Experimental results

Q: What resistivity has been measured for Ni0.745Cr0.215Si0.040 (annealed 400 C 1 h, nominal composition converted from wt%)?
A: 113.9 μΩ cm.

Q: What resistivity has been measured for Be (P63/mmc, polycrystal, hcp α, 99.9% pure, 100 K)?
A: 0.133 μΩ cm.

Task: give the experimental result for Mg0.991Al0.009 (polycrystal, 1 wt% Al, 300 K).
Answer: resistivity 6.37 μΩ cm

Q: What resistivity has been measured for Cu0.990Zn0.010 (99 wt% Cu, 350 K)?
A: 2.36 μΩ cm.

Task: give the experimental result for IrO2 (P42/mnm, rutile, along [001], 298 K).
Answer: resistivity 49.1 μΩ cm

Q: What resistivity has been measured for Fe (α, 300 K)?
A: 11 μΩ cm.

Q: What resistivity has been measured for Nd (293 K)?
A: 64.5 μΩ cm.

Task: give the experimental result for Ti (hexagonal).
Answer: resistivity 47.8 μΩ cm

Task: give the experimental result for Co2MnGe (film, Heusler, 298 K).
Answer: resistivity 113.4 μΩ cm

Task: give the experimental result for W (3273 K).
Answer: resistivity 103 μΩ cm

Q: What resistivity has been measured for Ni (bulk)?
A: 6.14 μΩ cm.

Task: give the experimental result for Pt0.761Ru0.239 (composition converted from wt% Ru).
Answer: resistivity 46 μΩ cm

Task: give the experimental result for C (graphite, conductivity, intrinsic, approximate, along c, 298 K).
Answer: resistivity 5000 μΩ cm

Q: What resistivity has been measured for Fe0.942Si0.058 (3 wt% Si grain-oriented steel)?
A: 48 μΩ cm.

Q: What resistivity has been measured for Cu0.970Pd0.030 (polycrystal, 273 K)?
A: 4.21 μΩ cm.

Task: give the experimental result for U (α, along [100], 298 K).
Answer: resistivity 41 μΩ cm